Measured properties

By experiment, one obtains for HgO (red, hexagonal, 298 K) a standard entropy of 17 cal/(mol K).
By experiment, one obtains for Na3P3O9 (298 K) a standard entropy of 68.47 cal/(mol K).